Experiment gives PbF2 (film, at 550 nm, β, evaporated on 30 C substrate, packing density 0.91) a refractive index of 1.75.

Experiments find that Ca2SiO4(H2O) (P21/c, at 589 nm, hillebrandite, least principal value) has a refractive index of 1.605.

Experiments find that NaAl(SO4)2(H2O)11 (C2/c, at 589 nm, mendozite, greatest principal value) has a refractive index of 1.463.

Experiment gives InP (at 800 nm) a refractive index of 3.53.

Experiment gives Ca3Al6Si18O48(H2O)18 (at 589 nm, epistilbite, middle principal value) a refractive index of 1.51.

Experiments find that MoSe2 (P63/mmc, 2H, long-wavelength limit, n-type, in the basal plane, 77 K) has a refractive index of 4.22.

Experiments find that K2Cu(SO4)2(H2O)6 (at 656 nm, middle principal value) has a refractive index of 1.4838.

Experiments find that C (Fd-3m, at 650 nm, diamond, 293 K) has a refractive index of 2.4.

Experiments find that BaTiO3 (at 589 nm, tetragonal, in the basal plane, 298 K) has a refractive index of 2.4405.

Experiments find that Mg3Si2O5(OH)4 (Cm, at 589 nm, antigorite, greatest principal value) has a refractive index of 1.571.

Experiment gives InAs (infrared, beyond absorption edge at 3.8 um) a refractive index of 3.4.

Experiment gives BaTiSi3O9 (at 589 nm, benitoite, single value for birefringent crystal) a refractive index of 1.78.

Experiment gives RbFe(SO4)2(H2O)12 (at 486.1 nm, alum) a refractive index of 1.49.

Experiments find that CuSO4(H2O)5 (triclinic, single value listed) has a refractive index of 1.514.

Experiments find that Ge (Fd-3m, at 10000 nm, diamond cubic, single value given for 2.5-150 um) has a refractive index of 4.

Experiment gives Ca(UO2)6(CO3)5(OH)4(H2O)6 (at 589 nm, sharpite, approximate, greatest principal value) a refractive index of 1.72.

Experiment gives TiO2 (Pbca, at 708 nm, brookite, least principal value, 298 K) a refractive index of 2.5265.

Experiments find that AlO(OH) (at 589 nm, boehmite, middle principal value) has a refractive index of 1.652.

Experiments find that K2Pd(CN)4(H2O)1 (least principal value) has a refractive index of 1.428.

Experiment gives Al2O3 (film, at 550 nm, wavelength approximate) a refractive index of 1.63.

Experiments find that LiNbO3 (at 1064 nm, doped with 5% MgO, along c) has a refractive index of 2.1554.

Experiments find that (NPF2)4 (at 589 nm, greatest principal value, 293 K) has a refractive index of 1.463.

Experiments find that SiO2 has a refractive index of 1.55.

Experiment gives CdTe (film, sputtered film, transparent only above 900 nm) a refractive index of 2.7.